Task: give the experimental result for K2FeSi3O8 (at 589 nm, approximate).
Answer: birefringence 0.01

Task: give the experimental result for Al2O3 (R-3c, at 589 nm, corundum, ruby, Cr-doped gem).
Answer: birefringence 0.008

Task: give the experimental result for TiO2 (Pbca, at 589 nm, brookite, gamma minus alpha).
Answer: birefringence 0.16

Task: give the experimental result for BaSO4 (at 589 nm, baryte).
Answer: birefringence 0.01

Q: What birefringence has been measured for NaCa4Si8O20F(H2O)8 (at 589 nm, natroapophyllite)?
A: 0.008.

Task: give the experimental result for CaHPO4(H2O)2 (brushite).
Answer: birefringence 0.012

Q: What birefringence has been measured for KNbO3 (at 532 nm, orthorhombic)?
A: 0.1789.

Task: give the experimental result for KAlSi3O8 (orthoclase, average value for the natural mineral).
Answer: birefringence 0.005

Task: give the experimental result for ZnGeP2 (I-42d, at 199862 nm, chalcopyrite, at 1.5 THz, horizontal gradient freeze grown).
Answer: birefringence 0.021

Q: What birefringence has been measured for SiO2 (at 632.8 nm, quartz)?
A: 0.00906.

Q: What birefringence has been measured for YbFeO3 (Pnma, at 633 nm, orthorhombic perovskite)?
A: 0.042.

Q: What birefringence has been measured for MgCl2(H2O)6 (at 589 nm, bischofite)?
A: 0.034.

Q: What birefringence has been measured for Ca4Al6O13(H2O)3 (biaxial, nZ - nX)?
A: 0.005.

Q: What birefringence has been measured for CaC2 (at 589 nm)?
A: 0.05.

Q: What birefringence has been measured for CaAl2Si3O10(H2O)3 (scolecite, mean value)?
A: 0.007.

Q: What birefringence has been measured for Tl2Fe(SO4)2(H2O)6 (at 589 nm, monoclinic Tutton's salt)?
A: 0.0233.

Task: give the experimental result for Be3Al2Si6O18 (beryl, morganite, pink Mn-bearing gem variety).
Answer: birefringence 0.008

Task: give the experimental result for CdS.
Answer: birefringence 0.03

Task: give the experimental result for BaTiS3 (P63cm, hexagonal, maximum value).
Answer: birefringence 0.76

Q: What birefringence has been measured for AlBeSiO4(OH) (at 589 nm, euclase, natural mineral)?
A: 0.02.

Task: give the experimental result for Cs2Ni(SeO4)2(H2O)6 (at 589 nm, monoclinic Tutton's salt).
Answer: birefringence 0.0094

Q: What birefringence has been measured for KAlSi2O6 (at 589 nm, leucite, approximate)?
A: 0.001.

Q: What birefringence has been measured for SiO2 (P43212, at 589 nm, α-cristobalite)?
A: 0.003.

Task: give the experimental result for Al2O3 (R-3c, at 4.9965e+06 nm, sapphire, at 60 GHz).
Answer: birefringence 0.3389

Q: What birefringence has been measured for SiO2 (at 3391 nm, quartz)?
A: 0.00659.

Task: give the experimental result for CdSe (at 1500 nm).
Answer: birefringence 0.0195

Q: What birefringence has been measured for ZnCO3 (at 589 nm, smithsonite)?
A: 0.228.

Q: What birefringence has been measured for Ca2SiO4 (β)?
A: 0.016.

Task: give the experimental result for Ba6Zn6(B3O6)6(B6O12) (P-1, at 589.3 nm, index difference measured on a (001) wafer).
Answer: birefringence 0.14

Task: give the experimental result for Ca4(Al2Si2O8)3CO3 (at 589 nm, meionite).
Answer: birefringence 0.04

Task: give the experimental result for (NH4)2Ni(SO4)2(H2O)6 (at 589 nm, monoclinic Tutton's salt).
Answer: birefringence 0.0132

Q: What birefringence has been measured for Zn4Si2O7(OH)2(H2O) (hemimorphite, n_gamma minus n_alpha, natural mineral)?
A: 0.022.